Measured properties

[measured] Ir (1173 K): resistivity = 25.1 μΩ cm
[measured] Cu0.28Ni0.72: resistivity = 48 μΩ cm